## EuBa2Cu3O6.77 (powder, 93 to 173 K)
Measured results
volume thermal expansion coefficient: 21.3 10⁻⁶/K

## SiO2 (β quartz, 1073 K)
Measured results
volume thermal expansion coefficient: -3 10⁻⁶/K

## Ca0.98Mn0.87Mg0.10SiO4 (Pnma, glaucochroite, 298 to 1073 K)
Measured results
volume thermal expansion coefficient: 31.7 10⁻⁶/K

## Mg3Al2Si3O12 (298 K)
Measured results
volume thermal expansion coefficient: 19 10⁻⁶/K

## Au (240 K)
Measured results
volume thermal expansion coefficient: 41.2 10⁻⁶/K

## SiO2 (α-quartz, 293 to 673 K)
Measured results
volume thermal expansion coefficient: 49.8 10⁻⁶/K

## SrMoO4
Measured results
volume thermal expansion coefficient: 30.6 10⁻⁶/K

## LiCl
Measured results
volume thermal expansion coefficient: 132 10⁻⁶/K